Measured properties

TmAuSn (F-43m, powder, MgAgAs type) | experimental | unit cell a = 6.591 Å
Na0.2WO3 (tetragonal) | experimental | unit cell a = 12.1 Å, c = 3.7 Å